Values from experiment

[experimental] Mg (for Mg, in the basal plane, 741 to 908 K): activation energy of diffusion = 136 kJ/mol
[experimental] Co (fcc, for Ni): activation energy of diffusion = 282 kJ/mol
[experimental] Fe (γ, for N): activation energy of diffusion = 145 kJ/mol
[experimental] Zr (Im-3m, polycrystal, β, for Cr, 1187 to 1513 K): activation energy of diffusion = 142 kJ/mol
[experimental] Ag (for Ru): activation energy of diffusion = 276 kJ/mol
[experimental] Ti (beta, for O, 1608 to 1848 K): activation energy of diffusion = 115 kJ/mol
[experimental] Mg2SiO4 (forsterite, for Fe, 1273 to 1473 K): activation energy of diffusion = 162 kJ/mol
[experimental] Ni (Fm-3m, fcc, for Ni): activation energy of diffusion = 281 kJ/mol
[experimental] Mg (polycrystal, for C, 773 to 873 K): activation energy of diffusion = 52 kJ/mol
[experimental] Mg1.86Fe0.14SiO4 (olivine, Fe-Mg interdiffusion, for Fe, along b, 1473 to 1673 K): activation energy of diffusion = 331 kJ/mol
[experimental] Zr (β, for He, 1273 to 1673 K): activation energy of diffusion = 149 kJ/mol
[experimental] Ag2S (for Cu, 443 to 993 K): activation energy of diffusion = 6.7 kJ/mol
[experimental] Co (for Co, 1043 to 1321 K): activation energy of diffusion = 264 kJ/mol
[experimental] Cu0.71Sb0.29 (polycrystal, β, for Cu, 793 to 903 K): activation energy of diffusion = 24 kJ/mol
[experimental] Zr (for Mn, 1223 to 1423 K): activation energy of diffusion = 138 kJ/mol
[experimental] Al0.455Ni0.545 (polycrystal, for Ni, 1273 to 1623 K): activation energy of diffusion = 250 kJ/mol
[experimental] Pt (Fm-3m, fcc, for Pt): activation energy of diffusion = 278 kJ/mol
[experimental] Fe (Im-3m, α, for Ni): activation energy of diffusion = 246 kJ/mol
[experimental] Zr (β, for Mn, 1225 to 1420 K): activation energy of diffusion = 138 kJ/mol
[experimental] Y2O3 (C-type, self-diffusion, undoped, for O): activation energy of diffusion = 191 kJ/mol
[experimental] Th (alpha, for H, 573 to 1173 K): activation energy of diffusion = 41 kJ/mol
[experimental] Cu (for Au): activation energy of diffusion = 192 kJ/mol
[experimental] MgO (for O, 1573 to 2023 K): activation energy of diffusion = 261 kJ/mol
[experimental] Al2O3 (self-diffusion, approximate, uncertainty 100 kJ/mol, for O): activation energy of diffusion = 640 kJ/mol